composition, source, extinction coefficient
Al (at 436 nm), lab-measured, 5.3
Bi (red light), lab-measured, 3.94
K (at 633 nm), lab-measured, 1.73
"SiC (at 2000 nm, hexagonal, in the basal plane)", lab-measured, 0.000398